Values from experiment

CdS0.015Se0.985 (E1, lower of two modes, in the basal plane) | measured | zone-centre LO phonon 213 cm⁻¹
GaAs (1e+18 carriers per cm³, n-type Si-doped, from surface depletion region) | measured | zone-centre LO phonon 290 cm⁻¹
Cd0.2Zn0.8Te (main mode of mixed crystal, 293 K) | measured | zone-centre LO phonon 201 cm⁻¹
ZnSe (cubic, bulk) | measured | zone-centre LO phonon 252 cm⁻¹
GaSb (300 K) | measured | zone-centre LO phonon 241 cm⁻¹
InN (P63mc, wurtzite, A1) | measured | zone-centre LO phonon 588 cm⁻¹
AlN (P63mc, wurtzite, E1) | measured | zone-centre LO phonon 910 cm⁻¹
CdSe (P63mc, wurtzite, A1) | measured | zone-centre LO phonon 211 cm⁻¹
GaN (P63mc, film, wurtzite, A1, approximate, along c) | measured | zone-centre LO phonon 735 cm⁻¹
ZnO (P63mc, wurtzite, A1, 298 K) | measured | zone-centre LO phonon 575 cm⁻¹
RbI | measured | zone-centre LO phonon 101 cm⁻¹
CdTe (293 K) | measured | zone-centre LO phonon 167 cm⁻¹
InN (P63mc, film, wurtzite, A1, MBE film, varies with growth plasma power, 298 K) | measured | zone-centre LO phonon 590 cm⁻¹
SiC (P63mc, wurtzite, E1 (E perpendicular to c)) | measured | zone-centre LO phonon 962 cm⁻¹
ZnS (298 K) | measured | zone-centre LO phonon 349 cm⁻¹
AlN (film, h-AlN, A1, nanocrystalline film deposited at 800 C) | measured | zone-centre LO phonon 890 cm⁻¹
NaCl (Fm-3m, NaCl type) | measured | zone-centre LO phonon 265 cm⁻¹
KF | measured | zone-centre LO phonon 324 cm⁻¹
ZnSe (film, epitaxial on GaAs, 300 K) | measured | zone-centre LO phonon 252 cm⁻¹
InP (undoped semi-insulating, 300 K) | measured | zone-centre LO phonon 344 cm⁻¹
InN (P63mc, wurtzite, E1, 300 K) | measured | zone-centre LO phonon 570 cm⁻¹
MgTe (300 K) | measured | zone-centre LO phonon 292 cm⁻¹
BeO (infrared Lorentz oscillator parameter) | measured | zone-centre LO phonon 1070 cm⁻¹
CdS0.015Se0.985 (A1, lower of two modes, along c) | measured | zone-centre LO phonon 210 cm⁻¹